Researchers measured CuPb13Sb7S24 (meneghinite, orthorhombic, calculated from X-ray cell) and found that its density is 6.391 g/cm³. Researchers measured Cu7.44SiSe5.44I0.56 (cubic, calculated from X-ray cell) and found that its density is 6.112 g/cm³. Researchers measured HfN (theoretical density) and found that its density is 14 g/cm³. When PbO (litharge (tetragonal)) is measured, the density is 9.3 g/cm³.